Laboratory data

[measured] CrS (hexagonal): standard entropy = 65 J/(mol K)